Experimental results

formula, source, heat capacity [J/(mol K)]
Zn (hcp), experimental, 25.7
"Ca5Si6O17(H2O)5.5 (1.1 nm tobermorite, 298 K)", experimental, 764.9
"Al (mean over 0-100 C, 273 to 373 K)", experimental, 24.4
NiSe (298 K), experimental, 53.4